Be (mean over range, 273 to 373 K) | lab-measured | heat capacity 18.14 J/(mol K)
Zn (mean over 0-100 C, 273 to 373 K) | lab-measured | heat capacity 25.5 J/(mol K)
Pu (293 K) | lab-measured | heat capacity 32.7 J/(mol K)
Th4(PO4)4P2O7 (298 K) | lab-measured | heat capacity 569 J/(mol K)
Li (Im-3m, bcc) | lab-measured | heat capacity 24.9 J/(mol K)
MgZn2 (290 to 373 K) | lab-measured | heat capacity 75 J/(mol K)
As2S3 (amorphous) | lab-measured | heat capacity 122 J/(mol K)
NiS (298 K) | lab-measured | heat capacity 47.11 J/(mol K)
Fe2(SO4)3 (298 K) | lab-measured | heat capacity 264.8 J/(mol K)
MoSi2 (298 K) | lab-measured | heat capacity 64.8 J/(mol K)
Co (298 K) | lab-measured | heat capacity 25.56 J/(mol K)
U3Si (polycrystal, arc-melted, cast and annealed, 324 K) | lab-measured | heat capacity 128.9 J/(mol K)
Cu (conductor-grade copper) | lab-measured | heat capacity 24.7 J/(mol K)
Na2CrO4 (orthorhombic, 298 K) | lab-measured | heat capacity 142.1 J/(mol K)
KF (323 K) | lab-measured | heat capacity 49.6 J/(mol K)
Mg (P63/mmc, hcp, 293 K) | lab-measured | heat capacity 24.62 J/(mol K)
Gd (hexagonal) | lab-measured | heat capacity 37.03 J/(mol K)
S (rhombic, 298.28 K) | lab-measured | heat capacity 22.44 J/(mol K)
MnSO4 (298 K) | lab-measured | heat capacity 100.2 J/(mol K)
Gd3Ga5O12 (garnet, Nd-doped) | lab-measured | heat capacity 384 J/(mol K)
BN (P63/mmc, hexagonal, 298 K) | lab-measured | heat capacity 19.7 J/(mol K)
PH4I (298 K) | lab-measured | heat capacity 109.6 J/(mol K)
Fe3O4 (4% cation vacancies, 298 K) | lab-measured | heat capacity 150.31 J/(mol K)
NaAlSi3O8 (analbite, 298 K) | lab-measured | heat capacity 204.81 J/(mol K)